Values from experiment

| composition | density [g/cm³], experimental |
|---|---|
| Fe (polycrystal, 99.8% Fe, heat treated) | 7.9 |
| PuPO4 (monoclinic) | 7.5 |